LaFePO has no band gap: it is a metal. Cs₄GeP₄Se₁₂ has a 2.0 eV band gap.